[experimental] CsEr(SO4)2(H2O)4: monoclinic angle β = 93.64 °
[experimental] La(OH)2Cl (1s monoclinic): monoclinic angle β = 113.83 °
[experimental] NaCrF4 (NaNbO2F2 type): monoclinic angle β = 101.65 °
[experimental] Y2SiO5 (Ce-doped, 298 K): monoclinic angle β = 122.2 °
[experimental] K2Sn2S8 (monoclinic): monoclinic angle β = 107.82 °
[experimental] H8V6O16 (doloresite): monoclinic angle β = 90.3 °
[experimental] Ca(NH4)2H4(P2O7)2: monoclinic angle β = 102.87 °
[experimental] Na2CO3 (powder, γ, 503 K): monoclinic angle β = 100.43 °
[experimental] MgSO4(H2O)4 (leonhardtite, monoclinic): monoclinic angle β = 90.85 °
[experimental] CdY4S7 (monoclinic): monoclinic angle β = 105.72 °
[experimental] AlCu (η2): monoclinic angle β = 55.04 °
[experimental] MnCl2(H2O)4 (α, P21/n setting, 298 K): monoclinic angle β = 99.75 °
[experimental] SrSeO3 (monoclinic): monoclinic angle β = 106.65 °
[experimental] Pd9Te4 (telluropalladinite): monoclinic angle β = 91.94 °
[experimental] (UO2)(SeO3): monoclinic angle β = 93.45 °
[experimental] NaCa2Mg4FeSi6Al2O22(OH)2 (magnesiohastingsite): monoclinic angle β = 105.61 °